Measured properties

- La4Ti4O14: unit cell (experimental) a = 7.812 Å, b = 5.542 Å, c = 13.01 Å